Rh7B3 is a metal, with no band gap.

LaRh3 has no band gap: it is a metal.